Experiments find that Fe (Im-3m, bcc, paired with paramagnetic Q 282.6 kJ/mol, for Mo) has a diffusion prefactor D0 of 150 cm²/s.